Reported measurements

## Mn67Ga19As14 (metastable hexagonal phase)
Lab-measured results
unit cell: a = 4.062 Å, c = 5.048 Å

## V2C (hexagonal L'3)
Lab-measured results
unit cell: a = 2.906 Å, c = 4.597 Å

## ZrSiSe (P4/nmm, PbFCl type)
Lab-measured results
unit cell: a = 3.63 Å, c = 8.36 Å

## Pu (γ, face-centred, 483 K)
Lab-measured results
unit cell: a = 3.159 Å, b = 5.768 Å, c = 10.162 Å

## Li
Lab-measured results
unit cell: a = 3.491 Å

## NaMo4O6 (tetragonal)
Lab-measured results
unit cell: a = 9.559 Å, c = 2.86 Å

## TaS2 (δ)
Lab-measured results
unit cell: a = 3.34 Å, c = 35.94 Å

## Pd3Zr (P63/mmc, D0_24)
Lab-measured results
unit cell: a = 5.612 Å, c = 9.232 Å

## YH2.19 (Fm-3m, BiF3 type)
Lab-measured results
unit cell: a = 5.2 Å

## CrN (cubic)
Lab-measured results
unit cell: a = 4.14 Å

## BaZn5 (orthorhombic, Amam setting)
Lab-measured results
unit cell: a = 5.32 Å, b = 8.44 Å, c = 10.78 Å

## SbSI (paraelectric (phase I), 300 K)
Lab-measured results
unit cell: a = 8.522 Å, b = 10.13 Å, c = 4.088 Å

## Nb2Al (P42/mnm, FeCr (sigma) type)
Lab-measured results
unit cell: a = 9.967 Å

## Yb5Rh4Ge10 (P4/mbm, Sc5Co4Si10 type)
Lab-measured results
unit cell: a = 12.886 Å, c = 4.234 Å

## Nd2O2S (P-3m1, powder)
Lab-measured results
unit cell: a = 3.94 Å, c = 6.752 Å

## TaN0.8 (P-6m2, hexagonal)
Lab-measured results
unit cell: a = 2.931 Å, c = 2.879 Å

## MnSe2O5 (ZnSe2O5 type)
Lab-measured results
unit cell: a = 6.81 Å, b = 10.63 Å, c = 6.31 Å

## V40Fe6Ti29Cr25 (Im-3m, bcc)
Lab-measured results
unit cell: a = 3.036 Å

## UIr4Al15 (P42/nmc, NdRh4Al15.4 type, 273 K)
Lab-measured results
unit cell: a = 9.024 Å, c = 15.513 Å

## Pd7P3 (R3, hexagonal axes)
Lab-measured results
unit cell: a = 11.976 Å, c = 7.055 Å

## Co2SiO4 (olivine)
Lab-measured results
unit cell: a = 4.782 Å, b = 10.304 Å, c = 6.004 Å

## (NH4)2Fe3(SO4)4(OH)3(H2O)3 (clairite)
Lab-measured results
unit cell: a = 9.368 Å, b = 9.15 Å, c = 52.61 Å

## ZnGa2S4 (defect chalcopyrite (uncertain), 298 K)
Lab-measured results
unit cell: a = 5.274 Å, c = 10.44 Å

## Co2ZrSn (Heusler)
Lab-measured results
unit cell: a = 6.254 Å

## Pb3Ge(SO4)2(OH)6(H2O)3 (fleischerite)
Lab-measured results
unit cell: a = 8.89 Å, c = 10.86 Å

## FeAl2(PO4)2(OH)3(H2O)7 (sigloite)
Lab-measured results
unit cell: c = 7.06 Å

## Bi2Sr2Ca6Cu7O18 (film, Bi-2267)
Lab-measured results
unit cell: c = 62.66 Å

## SiO2 (P6222, β-quartz, high-temperature phase)
Lab-measured results
unit cell: a = 5.01 Å, c = 5.47 Å

## Hg0.8Mn0.2Ba2CuO4.2
Lab-measured results
unit cell: a = 3.89 Å, c = 9.343 Å

## Na2CO3(H2O)10 (natron)
Lab-measured results
unit cell: a = 12.83 Å, b = 9.026 Å, c = 13.44 Å

## Pb2F2(SO4) (grandreefite)
Lab-measured results
unit cell: a = 8.667 Å, b = 4.442 Å, c = 14.242 Å

## EuFCl (P4/nmm, PbFCl type)
Lab-measured results
unit cell: a = 4.118 Å